Reported measurements

SiC (3C) | measured | breakdown field 2.12 MV/cm
SiO2 (amorphous, fused silica) | measured | breakdown field 0.1 MV/cm